- CeAl3(PO4)2(OH)6 (R-3m, at 589 nm, florencite, in the basal plane): refractive index (measured) 1.695
- KCl (at 3800 nm): refractive index (measured) 1.472
- SiO2 (at 52219 nm, quartz, in the basal plane, 298 K): refractive index (measured) 2.1941
- TiO2 (P42/mnm, at 656 nm, rutile, in the basal plane): refractive index (measured) 2.572
- PbBr2 (at 589 nm, greatest principal value): refractive index (measured) 2.553
- As2S3 (amorphous, at 3000 nm): refractive index (measured) 2.42
- NaBF4 (at 589 nm, least principal value): refractive index (measured) 1.301
- CaSO4 (at 589 nm, γ (soluble anhydrite), along c): refractive index (measured) 1.546
- SiO2 (at 589 nm, α-quartz, least principal value): refractive index (measured) 1.544
- CsBr (at 600 nm): refractive index (measured) 1.6958
- NH4NO3 (solid, middle principal value): refractive index (measured) 1.605
- YAlO3 (Pnma, middle principal value, 300 K): refractive index (measured) 1.943